- LuPdSn (P-62m, Fe2P type): unit cell (measured) a = 7.513 Å, c = 3.783 Å
- Ca3Al4MgO10 (orthorhombic): unit cell (measured) a = 16.77 Å, b = 10.72 Å, c = 5.13 Å
- K2SO4 (oP28): unit cell (measured) a = 5.77 Å
- KAuS (orthorhombic): unit cell (measured) a = 6.304 Å, b = 7.85 Å
- Mo2C (P63/mmc, β, hexagonal L'3): unit cell (measured) a = 3 Å, c = 4.734 Å
- TiZn3: unit cell (measured) a = 3.94 Å
- Ce0.9Y0.1O1.95 (Fm-3m, fluorite): unit cell (measured) a = 5.404 Å
- Po (Pm-3m, α, simple cubic, 293 K): unit cell (measured) a = 3.345 Å
- NbSn2 (CuMg2 type, orthorhombic): unit cell (measured) a = 5.655 Å
- Mg (P63/mmc, hcp): unit cell (measured) a = 3.209 Å, c = 5.211 Å
- TmRhSn (P-62m, Fe2P type): unit cell (measured) a = 7.534 Å, c = 3.69 Å
- Ca3SrAl6SO16 (cubic): unit cell (measured) a = 18.495 Å
- LaAlO3 (cubic, cubic or pseudo-cubic cell): unit cell (measured) a = 3.792 Å
- K2BaSnS4 (trigonal): unit cell (measured) a = 25.419 Å, c = 7.497 Å
- CdMo6Se8 (R-3, rhombohedral, hexagonal axes): unit cell (measured) a = 9.78 Å, c = 11.19 Å
- PbTe (Fm-3m, rocksalt, 300 K): unit cell (measured) a = 6.462 Å
- Ni(OH)1.5Cl0.5 (P-3m1, CdI2 type (C6)): unit cell (measured) a = 3.16 Å, c = 5.37 Å
- Ca5Ga2N4 (orthorhombic): unit cell (measured) a = 4.873 Å, b = 11.105 Å, c = 14.217 Å
- Tl2Ba2Ca2Cu3O10 (I4/mmm, powder, Tl-2223, body-centered tetragonal, as-sintered, nominal Tl1.6Ba2Ca2.4Cu3O10-d, oxygen-deficient, 300 K): unit cell (measured) a = 3.852 Å, c = 35.628 Å
- MnSi1.7326 (Nowotny chimney ladder, Mn sublattice of incommensurate composite structure): unit cell (measured) c = 4.367 Å
- BaNiN: unit cell (measured) a = 9.639 Å, b = 13.674 Å, c = 5.432 Å
- PrGa (CrB type (Bf)): unit cell (measured) a = 4.452 Å, b = 11.331 Å, c = 4.195 Å
- SrO2 (tetragonal): unit cell (measured) a = 5.03 Å, c = 6.563 Å
- V0.73N0.27 (hexagonal V2N, V-rich limit of V2N phase): unit cell (measured) a = 2.837 Å, c = 4.542 Å